By experiment, one obtains for HgS (cinnabar) a density of 8.176 g/cm³.

Measurements on Ni (polycrystal, unmagnetized) yield a density of 8.85 g/cm³.

By experiment, one obtains for Se (red monoclinic, 295 K) a density of 4.46 g/cm³.

By experiment, one obtains for GaAs (near-stoichiometric, 300 K) a density of 5.3163 g/cm³.